formula	defect level above the valence band (experimental) [eV]
GaP (Cr-related hole trap, for Cr)	0.5
C (Fd-3m, diamond, acceptor, approximate, for B)	0.37
Ge (for Hg)	0.086
Si (for Co)	0.29
Hg0.61Cd0.39Te (Cu-related trap in Cu-doped sample, for Cu)	0.15
Si (metastable defect, for interstitial C-substitutional C pair)	0.05
InP (film, hole trap, apparent activation energy at 5x10^4 V/cm, lowered by field, for Rh)	0.73
Si (charge transition (0/+), for vacancy)	0.05
Si (acceptor (-/0), activation enthalpy, p-type, for NiH3 complex)	0.46
GaAs (acceptor, Ga site, Fe2+ ground state, for Fe)	0.49
Ge (acceptor, 0/-, substitutional, for Au)	0.15
GaP (deep acceptor, Fe on Ga site, 5E ground state of Fe- (3d6), for Fe)	0.87